composition & method & second-harmonic coefficient [pm/V] \\
\hline
Nd0.05Y0.95Al3(BO3)4 (at 1064 nm, d11) & experiment & 1.51 \\
YCa4O(BO3)3 (d33) & experiment & -1.6 \\
LiNbO3 (d22) & experiment & 2.6 \\
MgBaF4 (at 1064 nm, d31, relative to d11 of SiO2) & experiment & 0.021 \\
BaTiO3 (at 1060 nm, tetragonal, d33, rescaled to newer KDP d36) & experiment & 5.5 \\
LiInSe2 (d31) & experiment & 11.78 \\
AgGaS2 (I-42d, chalcopyrite, d36) & experiment & 13.9 \\
Li2SO4(H2O) (d25) & experiment & -0.05 \\
Ag3AsS3 (at 10600 nm, proustite, d22) & experiment & 18 \\
Li2SO4(H2O) (monoclinic, point group 2, d22) & experiment & 0.38 \\
LiIO3 (at 1064 nm, d31) & experiment & -5 \\
AgGaS2 (d36, for mid-infrared use) & experiment & 12 \\
LiNbO3 (at 1064 nm, d32) & experiment & -4.3 \\
HgGa2S4 (at 1064 nm, tetragonal, d36) & experiment & 34.7 \\
CdSe (largest phase-matchable coefficient) & experiment & 18 \\
AgGaS2 (chalcopyrite, d36) & experiment & 12 \\
Ag3SbS3 (at 10600 nm, pyrargyrite, d31, absolute value, deduced from measured d+ and d22/d31 ratio) & experiment & 7.8 \\
ZnO (at 1058 nm, hexagonal, d15) & experiment & 1.93 \\
KB5O8(H2O)4 (at 500 nm, orthorhombic, d32) & experiment & 0.003 \\
LiB3O5 (d32) & experiment & 0.67 \\
ZnGeP2 (d36, for mid-IR use) & experiment & 75 \\
Te (d11) & experiment & 649 \\
CdGeAs2 (I-42d, chalcopyrite, d14) & experiment & 236 \\
LiB3O5 (d33) & experiment & 0.05 \\
SiO2 (at 1064 nm, α-quartz, d11 (printed as d111), reference value) & experiment & 0.3 \\
LiNbO3 (at 1064 nm, d22, Li/Nb = 0.946 (congruent melt), relative to quartz d11) & experiment & 2.3 \\
YCa4O(BO3)3 (d32) & experiment & 2 \\
BaTiO3 (at 1064.2 nm, tetragonal, d33) & experiment & 7.79 \\
AgGaS2 (I-42d, d36) & experiment & 11.1 \\
LiNbO3 (at 1152.3 nm, d31 = d15) & experiment & 5.2 \\
CuCl (F-43m, at 1318 nm, zincblende, d14) & experiment & -5.47 \\
Gd2(MoO4)3 (orthorhombic, d31) & experiment & -2.3 \\